Reported measurements

| compound | melting point [°C], lab-measured |
|---|---|
| S (molecular S8) | 112.8 |